Measured properties

C (monolayer, graphene, epitaxial graphene on SiC, substrate-induced gap) | experimental | band gap 0.26 eV
SnSe (orthorhombic, indirect, 300 K) | experimental | band gap 0.9 eV
InAs (bulk) | experimental | band gap 0.35 eV
Fe2O3 (β) | experimental | band gap 1.9 eV
Sc2O3 (cubic) | experimental | band gap 6.0 eV
HgI2 (alpha) | experimental | band gap 2.1 eV
CdS (approximate) | experimental | band gap 2.4 eV
SnS (orthorhombic, approximate) | experimental | band gap 1.1 eV
GaSb (direct, 300 K) | experimental | band gap 0.69 eV
CdSe (P63mc, wurtzite, exciton series limit, 1.8 K) | experimental | band gap 1.84 eV
ZnSe (sphalerite) | experimental | band gap 2.8 eV
CoSb3 (Im-3, skutterudite, approximate value) | experimental | band gap 0.2 eV
Bi2Te3 (hexagonal layered) | experimental | band gap 0.16 eV
Te (trigonal, approximate) | experimental | band gap 0.35 eV
CsZnYSe3 ((010) face, orthorhombic) | experimental | band gap 2.41 eV
SiC (15R) | experimental | band gap 3.02 eV